compound, source, Curie temperature [K]
"SmMnSi2 (TbFeSi2 type, Mn sublattice ordering)", measured, 464
Fe0.03Pt0.97, measured, 32